[experimental] CuErPbS3 (orthorhombic): unit cell = b = 12.934 Å